Laboratory data

GaP (at 310 nm) by measurement -> extinction coefficient 2.171
Mn (at 579 nm) by measurement -> extinction coefficient 3.89
Mg2Ge (at 550 nm, approximate value) by measurement -> extinction coefficient 3
Zn (at 366 nm) by measurement -> extinction coefficient 2.75
InSb (at 248 nm) by measurement -> extinction coefficient 2.441
Al2O3 (ceramic, at 1e+06 nm) by measurement -> extinction coefficient 0.004
Al (at 638 nm, in ultra-high vacuum) by measurement -> extinction coefficient 7.9
Pt (at 589 nm, bulk) by measurement -> extinction coefficient 4.26